Laboratory data

formula & method & magnetic anisotropy constant [MJ/m³] \\
\hline
Ni52Co3Fe18Ga27 (14M martensite, magnitude only, 4.2 K) & experiment & 0.03 \\